Measured properties

Researchers measured Cu2FeGeS4 (I-42m, briartite, stannite type) and found that its unit cell is a = 5.325 Å, c = 10.53 Å.